Measured properties

By experiment, one obtains for Ta (standard enthalpy of atomisation at 298 K, 298 K) a cohesive energy of 782 kJ/mol.
Measurements on V (enthalpy of atomisation at 298 K, from standard state, 298 K) yield a cohesive energy of 514.2 kJ/mol.
By experiment, one obtains for Th (heat of sublimation at 25 C, 298 K) a cohesive energy of 597.5 kJ/mol.
By experiment, one obtains for Pu (enthalpy of atomization) a cohesive energy of 352 kJ/mol.
By experiment, one obtains for U (heat of sublimation) a cohesive energy of 525 kJ/mol.
By experiment, one obtains for Sm (standard enthalpy of atomization, 298 K) a cohesive energy of 206.7 kJ/mol.
Measurements on Pd (standard sublimation enthalpy, 298 K) yield a cohesive energy of 376.6 kJ/mol.
By experiment, one obtains for CsI a cohesive energy of 534 kJ/mol.
Measurements on Pd (Fm-3m, fcc, standard enthalpy of atomisation, 298 K) yield a cohesive energy of 378.2 kJ/mol.
Measurements on Zn (sublimation enthalpy at 25 C, 298 K) yield a cohesive energy of 130.5 kJ/mol.
By experiment, one obtains for Ca (heat of sublimation) a cohesive energy of 178.2 kJ/mol.
Measurements on Ba (standard enthalpy of atomisation, 298 K) yield a cohesive energy of 175 kJ/mol.